Experiment gives Pt0.9380Zr0.0620 (polycrystal, solution treated) a Vickers hardness of 290 kgf/mm². Experiment gives Ni (polycrystal, electrolytic grade, cold rolled then annealed at 550 °C, 298 K) a Vickers hardness of 70 kgf/mm². Experiments find that HfAl3 (phase particles in Al-rich matrix of Al-Hf alloy) has a Vickers hardness of 480 kgf/mm². Experiments find that B4C has a Vickers hardness of 4950 kgf/mm². Experiments find that MgB2 (film, nanocrystalline, aerosol-deposited at room temperature, unannealed) has a Vickers hardness of 700 kgf/mm². Experiment gives Mo0.618Ta0.382 (300 K) a Vickers hardness of 422 kgf/mm². Experiment gives Mo (polycrystal, plasma e-beam melted ingot; 59 ppm O, 4.1 ppm H) a Vickers hardness of 154 kgf/mm². Experiment gives Rh (Fm-3m, film, fcc, electrodeposited) a Vickers hardness of 800 kgf/mm². Experiments find that TiO2 (873 K) has a Vickers hardness of 250 kgf/mm². Experiments find that Zn has a Vickers hardness of 38 kgf/mm². Experiments find that MgO (Fm-3m, rock salt type) has a Vickers hardness of 750 kgf/mm². Experiment gives MnS (Fm-3m, NaCl type) a Vickers hardness of 140 kgf/mm². Experiment gives UInNi4 (F-43m, UNi5 type) a Vickers hardness of 708 kgf/mm². Experiments find that Ni3Al (film, 0.5 N load; combustion-synthesised coating on steel, some Fe diffused in, 298 K) has a Vickers hardness of 377.7 kgf/mm². Experiment gives NbC (microhardness) a Vickers hardness of 1800 kgf/mm². Experiments find that FeTiO3 (ilmenite, 0% MgO) has a Vickers hardness of 560 kgf/mm². Experiments find that Al2O3 (corundum) has a Vickers hardness of 2085 kgf/mm². Experiment gives Ru (annealed, approximate guide value) a Vickers hardness of 240 kgf/mm². Experiment gives VN (HV 0.05, 50 gf load) a Vickers hardness of 1560 kgf/mm². Experiment gives Si3N4 (HV0.2, 0.2 kgf load) a Vickers hardness of 1400 kgf/mm². Experiments find that Fe (average, 100 g load, native iron mineral, may contain Ni) has a Vickers hardness of 158 kgf/mm². Experiment gives Mo (Im-3m, bcc, 100 g load) a Vickers hardness of 190 kgf/mm². Experiments find that Al2Ca (573 K) has a Vickers hardness of 294 kgf/mm². Experiment gives ZrN (Fm-3m, B1) a Vickers hardness of 1900 kgf/mm². Experiments find that NbC (carbide grains in as-cast high-chromium white iron, 3.98% Nb, 298 K) has a Vickers hardness of 2333 kgf/mm². Experiment gives CoCrFeMnNi (polycrystal, fcc, as-built by selective laser melting) a Vickers hardness of 261 kgf/mm². Experiment gives HfW2 (Fd-3m, Cu2Mg type, HV 10) a Vickers hardness of 970 kgf/mm². Experiment gives Y (P63/mmc, α, hcp, highly anisotropic) a Vickers hardness of 40 kgf/mm². Experiments find that Ba8Cd4.7Ge40.3 (Pm-3n, clathrate-I) has a Vickers hardness of 486 kgf/mm². Experiments find that NbSi2 has a Vickers hardness of 1050 kgf/mm². Experiments find that Si3N4 (P31c, (110) face, α, HV 0.300) has a Vickers hardness of 2250 kgf/mm². Experiments find that Pd14Ag2Te9 (I4/m, lukkulaisvaaraite, 20 g load) has a Vickers hardness of 355 kgf/mm².